Experimental results

composition	melting point (experimental) [°C]
CaTiSiO5 (sphene)	1400
Ag6HgGeSe6 (γ, orthorhombic)	915
SnBr2I2 (hexagonal)	50
Na2S	1170
Pb2PuCl7	515
Tl2S3 (amorphous, in N2)	260
EuSi2	1500
K2CrO4	968